Experimental results

Researchers measured SbI3 (monoclinic, middle of three inequivalent bonds, for Sb-I) and found that its bond length is 2.768 Å.